Values from experiment

| composition | electron mobility [cm²/(V s)], experimental |
|---|---|
| AlSb (4.7e+16 carriers per cm³, n-type, Te-doped, Hall, 295 K) | 200 |